| Crystal | Bandgap (eV) |
|---|---|
| Pd2Sn | 0 |
| NaSn0.5Mn0.5S2 | 0.7 |